Task: give the experimental result for TiN (298 K).
Answer: formation enthalpy -80 kcal/mol

Q: What formation enthalpy has been measured for La2(SO4)3(H2O)9 (298 K)?
A: -1590 kcal/mol.

Task: give the experimental result for Na3SbO4.
Answer: formation enthalpy -346 kcal/mol

Q: What formation enthalpy has been measured for MgAg (298 K)?
A: -9.2 kcal/mol.

Q: What formation enthalpy has been measured for CsCl (298 K)?
A: -102 kcal/mol.

Task: give the experimental result for FeOCl (298 K).
Answer: formation enthalpy -99 kcal/mol

Task: give the experimental result for NbGe2 (298 K).
Answer: formation enthalpy -21 kcal/mol

Task: give the experimental result for ReCl5 (298 K).
Answer: formation enthalpy -89 kcal/mol

Q: What formation enthalpy has been measured for NaO2 (298 K)?
A: -62 kcal/mol.

Task: give the experimental result for Pb2SiO4 (crystalline, 298 K).
Answer: formation enthalpy -327 kcal/mol

Q: What formation enthalpy has been measured for CuSO4 (chalcocyanite)?
A: -184 kcal/mol.

Task: give the experimental result for NiP3 (298 K).
Answer: formation enthalpy -39 kcal/mol